Values from experiment

[experimental] CaHPO4 (P-1, at 589 nm, monetite, greatest principal value): refractive index = 1.635